Values from experiment

- Bi12TiO20 (sillenite): unit cell (measured) a = 10.177 Å
- Zn0.8Mn0.2S (F-43m, zincblende, precipitated from solution, Zn-rich limit composition): unit cell (measured) a = 5.453 Å
- MnTi2O4 (Fd-3m, spinel, approximate value, from solid solution study): unit cell (measured) a = 8.63 Å
- Pd2Hg5 (tP14): unit cell (measured) a = 9.463 Å, c = 3.031 Å
- Rh2MnGa (B2 (disordered Heusler), doubled cell, 2a of the B2 cell): unit cell (measured) a = 6.056 Å
- Ni2B (tetragonal): unit cell (measured) a = 4.991 Å, c = 4.247 Å
- CaAlSiN3 (orthorhombic, lightly Eu2+-doped phosphor): unit cell (measured) a = 9.802 Å, b = 5.651 Å, c = 5.063 Å
- CsSO3F (I41/a, scheelite type): unit cell (measured) a = 5.61 Å, c = 14.13 Å